Measured properties

As measured, Ga0.33In0.67Sb (polycrystal, 300 K) is found to have an electron mobility of 1.3 m²/(V s).